[measured] Pt5Se4 (298 K): standard entropy = 327.3 J/(mol K)
[measured] Na (bcc, 298 K): standard entropy = 51.2 J/(mol K)
[measured] Mg (298.15 K): standard entropy = 32.68 J/(mol K)
[measured] GeP (298 K): standard entropy = 61.1 J/(mol K)
[measured] CaH2: standard entropy = 41.84 J/(mol K)
[measured] CsI: standard entropy = 125.52 J/(mol K)
[measured] C (P63/mmc, graphite, 298.15 K): standard entropy = 5.6 J/(mol K)
[measured] Al2Si2O5(OH)4 (halloysite, 298.15 K): standard entropy = 203.3 J/(mol K)
[measured] MgO (298 K): standard entropy = 26.97 J/(mol K)
[measured] NaBrO3: standard entropy = 130.5 J/(mol K)
[measured] Se (black, 298 K): standard entropy = 42.44 J/(mol K)
[measured] FeB: standard entropy = 27.7 J/(mol K)
[measured] NbSe2 (298.15 K): standard entropy = 103.5 J/(mol K)
[measured] Hf (α hexagonal): standard entropy = 43.6 J/(mol K)
[measured] Ba(OH)2(H2O)8 (298 K): standard entropy = 422.6 J/(mol K)
[measured] Ag2CrO4 (298 K): standard entropy = 216.8 J/(mol K)
[measured] Ca(OH)2 (portlandite, 298 K): standard entropy = 83 J/(mol K)
[measured] Ca3V2O8 (298 K): standard entropy = 274.9 J/(mol K)
[measured] CsN3 (tetragonal): standard entropy = 134 J/(mol K)
[measured] SbCl3 (orthorhombic, 298 K): standard entropy = 183.3 J/(mol K)
[measured] BiNa3 (298 K): standard entropy = 160 J/(mol K)
[measured] Cd (298 K): standard entropy = 51 J/(mol K)
[measured] K2SiO3 (298 K): standard entropy = 146.1 J/(mol K)
[measured] HBO2 (298.15 K): standard entropy = 40 J/(mol K)